Measured properties

formula	Vickers hardness (measured) [GPa]
Y4Al2O9 (ceramic, YAM, intrinsic (load-independent) hardness)	4.3
YBa2Cu3O7 (oxygen deficit approximately 0, load 0.15-0.35 N, 300 K)	10
SiC (F-43m, β)	26
Ca5(PO4)3F (apatite, microhardness)	5.4
Al2O3 (R-3c, corundum, 100 g load)	30
AlN (ceramic, HIP-sintered without additives)	13
SrHfO3 (polycrystal, perovskite type, 1 kg load, sample about 91% dense)	9.3
Cr3C2 (orthorhombic)	23
Ni (Fm-3m, fcc, Meyer hardness, 1.08 HV)	0.65
AlN	12
Al2O3 ((0001) face, Meyer hardness, 1.08 HV)	22
Ge ((111) face, 50 g load)	9.2
Re (P63/mmc, hcp, annealed)	1.2
Si3N4 (ceramic, commercial gas-pressure sintered and HIPed ceramic)	15
Si3N4 (ceramic, commercial roll ceramic, FCT FSN 10, 298 K)	15
NbC (cubic, 300 to 700 K)	20
Re (P63/mmc, hcp, Meyer hardness, 1.08 HV)	3
Pd (polycrystal, nanocrystalline, maximum at 10.0 nm grain size, 300 K)	3.5
GaAs ((111) face)	7
MgAl2O4 (ceramic)	16
Fe3O4	4
Dy	0.54
SiC (ceramic, densified with 0.5 wt% B4C and 2 wt% C, mostly 6H with some 15R, 298 K)	24
ZnO (ceramic)	3.6
Cu4Al3 (ζ, load-independent, from 0.5-49 N load series)	5.9
TiN (ceramic, 98% dense, grain size 400 nm)	22
TiB2 (ceramic, 1 kg load, hot pressed at 2000 C without sinter additive)	27
Si3N4 (ceramic, hot-pressed with sintering aid)	18